Researchers measured Pu (polycrystal, alpha, 298 K) and found that its thermal conductivity is 0.065 W/(cm K).

When TiC (sample density 4.77 g/cm3, 1188 K) is measured, the thermal conductivity is 0.39 W/(cm K).

When GaP (F-43m, zincblende, 300 K) is measured, the thermal conductivity is 0.77 W/(cm K).

When Al (purity at least 99.9%, 8 K) is measured, the thermal conductivity is 57 W/(cm K).

Researchers measured CaF2 (229.1 K) and found that its thermal conductivity is 0.16 W/(cm K).

Researchers measured Ge (pure n-type, along [100], 368 K) and found that its thermal conductivity is 0.5 W/(cm K).

Researchers measured Mg0.65Ni0.35O (ceramic, solid solution, corrected to zero porosity, 1548.2 K) and found that its thermal conductivity is 0.02 W/(cm K).

When Si3N4 (density 3.16 g/cm3, 303 K) is measured, the thermal conductivity is 0.18 W/(cm K).

When Mg (purity at least 99.9%, 8 K) is measured, the thermal conductivity is 9.8 W/(cm K).

Researchers measured V (Im-3m, bcc, 298 K) and found that its thermal conductivity is 0.3 W/(cm K).

When CaF2 (273.2 K) is measured, the thermal conductivity is 0.1 W/(cm K).

When SiO2 (amorphous, film, thermal oxide, 300 K) is measured, the thermal conductivity is 0.014 W/(cm K).

Researchers measured ZnO (ceramic, sintered, density 5.20 g/cm3, 322.4 K) and found that its thermal conductivity is 0.23 W/(cm K).

When Sn (at least 99.9% pure, 6 K) is measured, the thermal conductivity is 76 W/(cm K).

When UO2.01 (ceramic, corrected to theoretical density; steam-sintered, annealed in hydrogen, 333 K) is measured, the thermal conductivity is 0.067 W/(cm K).

Researchers measured Fe (973 K) and found that its thermal conductivity is 0.33 W/(cm K).

Researchers measured Be (polycrystal, provisional value, 273.2 K) and found that its thermal conductivity is 2.2 W/(cm K).

When U0.5Zr0.5O2 (ceramic, sintered, 899.2 K) is measured, the thermal conductivity is 0.025 W/(cm K).

Researchers measured Cu (973 K) and found that its thermal conductivity is 3.6 W/(cm K).

Researchers measured SiO2 (quartz, recommended values, high purity, along c, 600 K) and found that its thermal conductivity is 0.05 W/(cm K).

Researchers measured Ni (high-purity specimen, 100 K) and found that its thermal conductivity is 1.6 W/(cm K).

Researchers measured C (Fd-3m, diamond) and found that its thermal conductivity is 21 W/(cm K).

When Al2O3 (ruby, Cr-doped (ruby), along c, 300 K) is measured, the thermal conductivity is 0.35 W/(cm K).

Researchers measured C (Fd-3m, diamond, 298 K) and found that its thermal conductivity is 21 W/(cm K).